As measured, PrBa2Cu3O7 (orthorhombic, Ba-O(2) bond, for Ba-O) is found to have a bond length of 3.0346 Å. As measured, Cs2TeBr6 (12-coordinated Cs, for Cs-Br) is found to have a bond length of 3.89 Å. BAs (for B-As) was studied experimentally, and its bond length equals 2.07 Å. K4(HNPO2)4(H2O)4 (mean P-O length, for P-O) was studied experimentally, and its bond length equals 1.5 Å. Tl2Mo9S11 (shortest Mo-Mo, within Mo3 triangle of Mo12 cluster, for Mo-Mo) was studied experimentally, and its bond length equals 2.658 Å. Y2SiO5 (C2/c, monoclinic, mean, 7-coordinate Y(I) site, for Y-O) was studied experimentally, and its bond length equals 2.308 Å. CaTaO2N (Pnma, powder, orthorhombic perovskite, mixed O/N site, longest two of six bonds, for Ta-(O,N)) was studied experimentally, and its bond length equals 2.033 Å. K2Cr2O7 (terminal O, for Cr-O) was studied experimentally, and its bond length equals 1.63 Å. Sb (R-3m, α-As type, for Sb-Sb) was studied experimentally, and its bond length equals 2.91 Å. As measured, AgCl (rock salt, for Ag-Cl) is found to have a bond length of 2.77 Å. As measured, FeF2 (four longer bonds of distorted octahedron, for Fe-F) is found to have a bond length of 2.12 Å. As measured, KAlF4 (P4/mbm, tetragonal, for Al-F) is found to have a bond length of 1.752 Å. Ca5Si6O16(OH)2 (clinotobermorite 9 A, MDO2 polytype, average over silicate tetrahedra, refined structure, for Si-O) was studied experimentally, and its bond length equals 1.627 Å. LiCrS2 (NiAs superstructure, cation-cation distance across shared octahedron face, not a strong bond, for Li-Cr) was studied experimentally, and its bond length equals 3.01 Å. NaCl (Fm-3m, rock salt, for Na-Cl) was studied experimentally, and its bond length equals 2.83 Å. H2O (ice I, average hydrogen-bond length, for O-O, 110 K) was studied experimentally, and its bond length equals 2.75 Å. MoOF4 (form I, chain structure, nonbridging fluorine, for Mo-F) was studied experimentally, and its bond length equals 1.82 Å. As measured, Cd0.74Zn1.76Fe(P2O7)2 (C2221, mean of four, P1 site, for P-O) is found to have a bond length of 1.5365 Å. As measured, RbIO3 (perovskite, for Rb-O) is found to have a bond length of 3.2 Å. As measured, Os (for Os-Os, 293 K) is found to have a bond length of 2.6754 Å. Pu5Os3 (I4/mcm, W5Si3 type, for Pu-Os) was studied experimentally, and its bond length equals 2.8 Å. As measured, Mg (hcp, for Mg-Mg) is found to have a bond length of 3.19 Å. As measured, LaOAgS (P4/nmm, for La-O) is found to have a bond length of 2.367 Å. AgMo6S8 (rhombohedral, intracluster d2, shorter Mo-Mo bond in Mo6 octahedron, for Mo-Mo) was studied experimentally, and its bond length equals 2.706 Å.